- Mn: bulk modulus (experimental) 124 GPa
- KCl (Fm-3m, NaCl structure, adiabatic, 298 K): bulk modulus (experimental) 17.4 GPa